{"formula": "Na0.44K0.04Bi0.48Ba0.04TiO3 (ceramic, low field)", "source": "experimental", "piezoelectric coefficient d33 [pC/N]": 170}
{"formula": "Bi0.48Na0.48Sr0.04Ti0.96Zr0.04O3 (ceramic)", "source": "experimental", "piezoelectric coefficient d33 [pC/N]": 100}
{"formula": "Na0.495K0.495Sr0.01Nb0.99Ti0.01O3 (ceramic)", "source": "experimental", "piezoelectric coefficient d33 [pC/N]": 90}
{"formula": "Bi0.5Na0.5TiO3 (film)", "source": "experimental", "piezoelectric coefficient d33 [pC/N]": 24.8}
{"formula": "Pb(Zr0.4Ti0.6)O3 (film, effective, epitaxial c-axis film clamped by SrTiO3 substrate, along c)", "source": "experimental", "piezoelectric coefficient d33 [pC/N]": 45}
{"formula": "BaTiO3 (tetragonal, single-domain, [001]c oriented)", "source": "experimental", "piezoelectric coefficient d33 [pC/N]": 90}
{"formula": "SrBi2Nb1.9V0.1O9 (ceramic, ordinarily fired, unoriented)", "source": "experimental", "piezoelectric coefficient d33 [pC/N]": 17.4}
{"formula": "LiNbO3", "source": "experimental", "piezoelectric coefficient d33 [pC/N]": 8.27}
{"formula": "BeO", "source": "experimental", "piezoelectric coefficient d33 [pC/N]": 0.24}
{"formula": "Ba0.82Sr0.03Ca0.15Zr0.1Ti0.9O3 (ceramic)", "source": "experimental", "piezoelectric coefficient d33 [pC/N]": 534}
{"formula": "Bi4Ti3O12 (ceramic, Nb-doped)", "source": "experimental", "piezoelectric coefficient d33 [pC/N]": 19}
{"formula": "Sr0.92Gd0.053Bi4Ti4O15 (ceramic, poled, before annealing, 298 K)", "source": "experimental", "piezoelectric coefficient d33 [pC/N]": 22}